Reported measurements

## Si (probably acceptor, for Co-H complex)
Measured results
defect level below the conduction band: 0.22 eV

## Si (acceptor, 0/- transition, for divacancy)
Measured results
defect level below the conduction band: 0.42 eV

## Ge (shallow donor, ionisation energy, for As)
Measured results
defect level below the conduction band: 0.014 eV

## GaAs (donor, low concentration, for C)
Measured results
defect level below the conduction band: 0.006 eV

## Si (substitutional, double acceptor (-/2-), activation enthalpy, for Ni)
Measured results
defect level below the conduction band: 0.07 eV

## Si (deep acceptor, for Pt)
Measured results
defect level below the conduction band: 0.25 eV

## Ge (substitutional acceptor, 2-/3-, for Cu)
Measured results
defect level below the conduction band: 0.26 eV

## GaAs (extrapolated to 0 K, for Cr, 0 K)
Measured results
defect level below the conduction band: 0.81 eV

## Si (for Au)
Measured results
defect level below the conduction band: 0.55 eV

## GaAs (double donor, (0/+) level, thermal activation energy for electron emission, for EL2 (As antisite))
Measured results
defect level below the conduction band: 0.76 eV

## Ge (double acceptor, doubly charged A2-, for Ni)
Measured results
defect level below the conduction band: 0.3 eV

## Si (donor, for P)
Measured results
defect level below the conduction band: 0.045 eV

## Ge (acceptor, third electron bound by Au2- (2-/3-), for Au)
Measured results
defect level below the conduction band: 0.04 eV

## GaP (isoelectronic electron trap, nearest-neighbour Zn-O pair, for Zn-O complex)
Measured results
defect level below the conduction band: 0.3 eV

## Ge (second acceptor level (2-/-) of E centre, free energy of ionisation, for Bi-vacancy pair, 220 K)
Measured results
defect level below the conduction band: 0.2 eV

## SiC (4H, acceptor, for Ti)
Measured results
defect level below the conduction band: 0.12 eV

## Ge (donor, ground state, for P)
Measured results
defect level below the conduction band: 0.013 eV

## Si (single acceptor, for oxygen-vacancy complex)
Measured results
defect level below the conduction band: 0.17 eV

## Al0.5Ga0.5Sb (film, deep donor (DX-like), thermal activation energy from Hall measurement, for Te)
Measured results
defect level below the conduction band: 0.12 eV

## Si (electron trap, quenched, for Mn)
Measured results
defect level below the conduction band: 0.11 eV

## Si (donor, emission activation energy, field-enhanced emission, n-type Cz-Si co-doped with P and B, for BH2 complex)
Measured results
defect level below the conduction band: 0.17 eV

## Si (for vacancy-oxygen complex)
Measured results
defect level below the conduction band: 0.17 eV

## Si (A centre, radiation-induced, for vacancy-oxygen complex)
Measured results
defect level below the conduction band: 0.17 eV

## Si (acceptor, boron-doped silicon, for FeB pair)
Measured results
defect level below the conduction band: 0.29 eV